Values from experiment

As measured, CrB (Cmcm, Bf, orthorhombic, 50 g load) is found to have a microindentation hardness of 2140 kgf/mm².